Measured properties

[experimental] GaSb (undoped p-type, residual native acceptors, 298 K): hole mobility = 900 cm²/(V s)
[experimental] Ge (p-type, Ga-doped, 297 K Hall coefficient 120 cm3/C, Hall, 297 K): hole mobility = 1600 cm²/(V s)
[experimental] ZnS (purest available material, drift, 300 K): hole mobility = 10 cm²/(V s)
[experimental] ZnAs2 (P21/c, monoclinic): hole mobility = 100 cm²/(V s)
[experimental] Hg0.806Cd0.194Te (heavy holes, 77 K): hole mobility = 450 cm²/(V s)
[experimental] AlN (P63mc, wurtzite, 300 K): hole mobility = 14 cm²/(V s)
[experimental] Ge (1e+16 carriers per cm³, 300 K): hole mobility = 1500 cm²/(V s)
[experimental] Si (3e+16 carriers per cm³, p-type, Ga-doped, Hall): hole mobility = 255 cm²/(V s)
[experimental] SnTe (Fm-3m, rock salt, 300 K): hole mobility = 1200 cm²/(V s)
[experimental] GaN (P63mc, wurtzite, maximum value, p-type, 300 K): hole mobility = 13 cm²/(V s)
[experimental] ZnSe (1e+18 carriers per cm³, p-type, unknown acceptor, VPE, carrier density approximate): hole mobility = 100 cm²/(V s)
[experimental] BN (F-43m, film, cubic, Be-implanted, rapid thermal annealed): hole mobility = 3 cm²/(V s)
[experimental] Ge (Fd-3m, diamond structure, guide value for pure material, 298 K): hole mobility = 1800 cm²/(V s)
[experimental] Mg3Sb2 (298 K): hole mobility = 82 cm²/(V s)
[experimental] PbS (rock salt, 300 K): hole mobility = 620 cm²/(V s)
[experimental] MnO (Li-doped, small-polaron hopping, 298 K): hole mobility = 3e-05 cm²/(V s)
[experimental] Hg0.75Cd0.25Te (film, 1.6e+16 carriers per cm³, p-type, As-doped, MOCVD layer, Hall, 77 K): hole mobility = 346 cm²/(V s)
[experimental] PbTe (2.7e+18 carriers per cm³, p-type, Ag-doped 2.17e-4 at.%, Hall, 77 K): hole mobility = 920 cm²/(V s)
[experimental] AlN (P63mc, wurtzite, low doping, about 1e15 cm-3, 298 K): hole mobility = 14 cm²/(V s)
[experimental] Si (300 K): hole mobility = 480 cm²/(V s)
[experimental] Si (lightly doped, 298 K): hole mobility = 470 cm²/(V s)
[experimental] InP (largest measured, nearly pure, 300 K): hole mobility = 150 cm²/(V s)
[experimental] FeSi2 (film, β, p-type polycrystalline film, ion-beam synthesised on Si(100), 300 K): hole mobility = 450 cm²/(V s)
[experimental] ZnO (film, 3.6e+14 carriers per cm³, p-type, N-doped, RF diode sputtered at 75% N2, nanocrystalline, Hall): hole mobility = 22 cm²/(V s)
[experimental] ZnSe (film, p-type, N-doped epilayer, hole density 1.26e17 cm-3 at 293 K, Hall, 86 K): hole mobility = 422 cm²/(V s)
[experimental] CdTe (film, p-type polycrystalline film, maximum reported): hole mobility = 5 cm²/(V s)
[experimental] MnO (1473 K): hole mobility = 0.15 cm²/(V s)
[experimental] ZnTe (undoped, 300 K): hole mobility = 100 cm²/(V s)